Laboratory data

| formula | hyperfine field [kOe], measured |
|---|---|
| V2O3.02 (polycrystal, 57Fe-doped sample, for Fe, 4.2 K) | 452 |
| TmCu2Si2 (magnetically ordered state, for Tm, 1.5 K) | 4400 |
| Mn4N (for Mn, 282 K) | 111.7 |
| Fe2Zr (Fd-3m, C15, site with 70.3 deg between hyperfine field and [111], for Fe, 4.2 K) | 223 |
| Fe4N (face-centre Fe_B site, second of two subsites, for Fe, 298 K) | 219.2 |
| Fe2O3 (for Fe) | 550 |
| Sm3Fe5O12 (Ia-3d, garnet, from 154Sm resonance, for Sm, 4.2 K) | 3040 |
| NiFe2O4 (tetrahedral site, for Fe, 300 K) | 490 |
| GdCo2 (approximate value, for Co) | 61 |
| Co (fcc, extrapolated from high-temperature values, for Co, 4.2 K) | 215 |
| Yb3Fe5O12 (Ia-3d, garnet, magnetically ordered, for Yb, 4.2 K) | 1830 |
| FeS (P63/mmc, powder, NiAs type, magnetic component, ball-milled 5 h, for Fe) | 276.82 |
| V0.1Fe0.9 (polycrystal, V nucleus, as-cast, 9.0 wt.% V, from nuclear specific heat, for V) | 80 |
| Cr0.95Fe0.05TiNdO5 (4h site, extrapolated to 0 K, for Fe, 0 K) | 401 |
| YbCl3(H2O)6 (for Yb) | 2980 |
| Co0.03Pd0.97 (at 57Fe probe nuclei, for Fe, 4 K) | 310 |
| Sm3Fe5O12 (tetrahedral site, for Fe, 303 K) | 399 |
| FeB (Pnma, FeB type, for Fe) | 110 |
| Fe3(PO4)2(H2O)8 (Fe site 2, for Fe, 5 K) | 135 |
| Fe3O4 (magnetite, low-temperature orthorhombic, Fe3+ on A and B sites, unresolved, for Fe, 77 K) | 503 |
| Fe3O4 (powder, magnetite, spinel, B site, prepared from ferrous sulfate, for Fe) | 457 |
| Mn4N (ε, N site, parallel to magnetisation, for N, 300 K) | 39.1 |
| Ca3Fe2Si3O12 (andradite, Fe3+ site, same for both fitted sextets, for Fe, 4.2 K) | 519 |
| Fe2O3 (γ, tetrahedral site, for Fe, 300 K) | 488 |